Measured properties

compound, source, standard entropy [J/(mol K)]
"Sb2Se3 (orthorhombic, 298 K)", measured, 212.1
"Fe2O3 (R-3c, hematite, 298 K)", measured, 87.4
"FeBr3 (R-3, trigonal, 298 K)", measured, 176
"K (Im-3m, bcc, 298.15 K)", measured, 64.63
PrNi2 (298.15 K), measured, 136.58
"KAl3Si3O10(OH)2 (muscovite, ordered, 298.15 K)", measured, 287.7
HfTe5 (298.15 K), measured, 274.3
"Rh (Fm-3m, fcc, 298 K)", measured, 31.8
"Ti (hcp, 298 K)", measured, 30.699
CsI (cubic), measured, 123
Ca3Al2O6 (298 K), measured, 205.43
"FePO4(H2O)2 (strengite, 298 K)", measured, 171.3
Be (298 K), measured, 10
Mg2V2O7 (298 K), measured, 200.1
"ScN (cubic, 298 K)", measured, 29.7
"Cs2SeO4 (derived from solubility and calorimetric enthalpy data, 298.15 K)", measured, 220.7
SrSiO3 (hexagonal), measured, 97
"CdSe (α, second-law evaluation, uncertainty 5, 298.15 K)", measured, 85.6
Cu2GeS3 (298 K), measured, 189
TiBr3 (298 K), measured, 176.56
ThO2, measured, 65.65
"MgF2 (P42/mnm, sellaite, 298 K)", measured, 57.26
"CaC2 (I4/mmm, C11, 298 K)", measured, 70
"AlPO4 (hexagonal, 298 K)", measured, 90.8
"CaSO4 (anhydrite, 298.15 K)", measured, 107
"Ce (Fm-3m, fcc (A1), 298 K)", measured, 69.62
"Ca3Al2Si3O12 (grossular, natural sample, about 3 wt% impurity oxides, 298 K)", measured, 255.5
"Mn2O3 (Ia-3, bixbyite, 298 K)", measured, 110.5
"Sn (white tin, 298 K)", measured, 51.5
PbTe, measured, 110.04
Ti (298 K), measured, 30.8
"Lu (P63/mmc, hcp, 298 K)", measured, 51